{"formula": "NaO2 (marcasite type (III), below -77 C)", "source": "experimental", "unit cell": "a = 4.26 Å, b = 5.54 Å, c = 3.44 Å"}
{"formula": "La3Ni4Ge4 (U3Ni4Si4 type)", "source": "experimental", "unit cell": "a = 4.223 Å, b = 4.23 Å, c = 24.156 Å"}